As measured, NH4Al(SO4)2(H2O)12 (ammonia alum) is found to have a Abbe number of 58.

As measured, CaCO3 (R-3c, calcite, least principal value) is found to have a Abbe number of 77.